Values from experiment

BaCuSeF (splitting of exciton absorption peaks) by measurement -> spin-orbit splitting of the valence band 89 meV